Values from experiment

SiO2 (P63/mmc, high tridymite, 733 K) | lab-measured | unit cell a = 5.052 Å, c = 8.27 Å
Ti0.75Rh0.25 (Im-3m, bcc (βTi)) | lab-measured | unit cell a = 3.164 Å